Measured properties

[measured] CaTiO3 (Pnma, orthorhombic perovskite, approximate bulk value): static permittivity = 180
[measured] C (Fd-3m, diamond): static permittivity = 5.7
[measured] SiO2 (amorphous, 298 K): static permittivity = 3.8
[measured] H2O (ice, low frequency, 243 K): static permittivity = 99
[measured] I2 (at 50 kHz-10 MHz, along a, 298 K): static permittivity = 6
[measured] Cu2O (cubic): static permittivity = 7.5
[measured] Pb0.75Ca0.25ZrO3 (ceramic, at 2.4 GHz): static permittivity = 167
[measured] Li2SO4(H2O) (Y-cut, free, along b): static permittivity = 10
[measured] CaNiSi2O6 (ceramic, at 8-12 GHz, corrected for porosity): static permittivity = 8.3
[measured] Nd2ZnTiO6 (ceramic, at 8.5 GHz): static permittivity = 32
[measured] BN (ceramic, hexagonal, hot-pressed, at 5 GHz, 1373 K): static permittivity = 4.9
[measured] KH2PO4 (at 1 kHz, along a, 298 K): static permittivity = 44